Experimental results

Q: What formation enthalpy has been measured for CaSiO3 (I, pseudo-wollastonite, 298 K)?
A: -376.6 kcal/mol.

Q: What formation enthalpy has been measured for Na2S4O6(H2O)2 (298 K)?
A: -550 kcal/mol.

Task: give the experimental result for K4Mo(CN)8(H2O)2.
Answer: formation enthalpy -246.6 kcal/mol

Q: What formation enthalpy has been measured for SbI3 (298 K)?
A: -23 kcal/mol.

Q: What formation enthalpy has been measured for FeWO4 (ferberite)?
A: -274.1 kcal/mol.

Q: What formation enthalpy has been measured for PrCl3(H2O)7 (298 K)?
A: -759.5 kcal/mol.

Q: What formation enthalpy has been measured for Ba(CNO)2 (cyanate, 298 K)?
A: -209.9 kcal/mol.

Task: give the experimental result for ZnWO4 (298 K).
Answer: formation enthalpy -293 kcal/mol

Q: What formation enthalpy has been measured for CoSO4 (298 K)?
A: -212 kcal/mol.

Q: What formation enthalpy has been measured for Ta2C (derived from high-temperature evaporation data with a simple interstitial solution model, 298 K)?
A: -52.9 kcal/mol.

Q: What formation enthalpy has been measured for Hg(SCN)2 (291 K)?
A: 52.4 kcal/mol.

Task: give the experimental result for Sr3N2 (298 K).
Answer: formation enthalpy -97.4 kcal/mol

Task: give the experimental result for MnSO4(H2O)7 (298 K).
Answer: formation enthalpy -750.3 kcal/mol

Task: give the experimental result for CdO (Fm-3m, NaCl structure).
Answer: formation enthalpy -61 kcal/mol

Q: What formation enthalpy has been measured for Nd2(SeO4)3(H2O)5 (298 K)?
A: -1100.4 kcal/mol.

Task: give the experimental result for Na2PtCl6 (298 K).
Answer: formation enthalpy -280.9 kcal/mol

Q: What formation enthalpy has been measured for TiAl (298 K)?
A: -17.4 kcal/mol.

Q: What formation enthalpy has been measured for FeAl2O4 (298 K)?
A: -472.18 kcal/mol.

Task: give the experimental result for Na3HP2O7 (298 K).
Answer: formation enthalpy -711.4 kcal/mol

Q: What formation enthalpy has been measured for Ho2O3?
A: -450 kcal/mol.

Q: What formation enthalpy has been measured for ZnI2?
A: -49 kcal/mol.

Task: give the experimental result for SrI2(H2O)2 (298 K).
Answer: formation enthalpy -282.8 kcal/mol

Task: give the experimental result for BN (mean of calorimetric and equilibrium measurements, 298 K).
Answer: formation enthalpy -60.1 kcal/mol

Q: What formation enthalpy has been measured for FeCO3 (298 K)?
A: -179.78 kcal/mol.